| composition | Néel temperature [K], experimental |
|---|---|
| CrSb | 700 |
| Ni3B2O6 (Pnnm, orthorhombic) | 49 |
| CeTiO3 (G-type) | 136 |
| KNiF3 (perovskite) | 246 |
| MnF2 | 67.32 |
| Sm2CuO4 (T', ordering of Sm sublattice, not Cu) | 5.95 |
| MnBr2 (P-3m1, trigonal) | 2.16 |
| Fe0.902S | 600 |
| NdRhGe (Pnma, TiNiSi type) | 14 |
| CeCu2Si2 (approximate, tentative onset at zero field) | 0.8 |
| Fe0.652Mn0.348Cl2 | 10.3 |
| NiVO3 (triclinic distorted ilmenite) | 153 |